| composition | shear modulus [GPa], measured |
|---|---|
| Al2O3 (R-3c, ceramic, α (corundum), 99.5% alumina, 3.87 g/cm3) | 152 |
| V | 48.1 |
| Mo (Hill average from single-crystal stiffnesses, 77 K) | 125.9 |
| Fe (polycrystal) | 84.7 |